Values from experiment

compound, source, refractive index
"Al2O3 (at 589 nm, hexagonal, along c, 298 K)", measured, 1.7598
MgO (at 1000 nm), measured, 1.7237
"Ba0.8Na0.4Nb2O6 (at 633 nm, least principal value)", measured, 2.221
"Be3Al2Si6O18 (P6/mcc, at 589 nm, beryl, natural emerald (Borbur, Colombia), Cr-bearing, in the basal plane)", measured, 1.576
"VSi2 (P6222, at 1549.8 nm, C40, in the basal plane)", measured, 4.144
"Rb4Pu(SO4)4(H2O)2 (at 589 nm, middle principal value)", measured, 1.539
"Be3Al2Si6O18 (P6/mcc, at 589 nm, beryl, Linde synthetic emerald, Cr-doped, along c)", measured, 1.567
"Cu (film, at 600 nm)", measured, 0.186
"AgInSe2 (at 10000 nm, in the basal plane)", measured, 2.6251
"MgFe2(OH)2(PO4)2(H2O)8 (at 589 nm, greatest principal value)", measured, 1.67
"Ge (at 336500 nm, at 0.891 THz)", measured, 3.9904
Ni (at 12398 nm), measured, 9.54
PbCl2 (298 K), measured, 2.199
"PbO (P4/nmm, litharge, average index)", measured, 2.61
SiC (powder), measured, 2.65
"GeSe2 (at 589 nm, greatest principal value)", measured, 3.32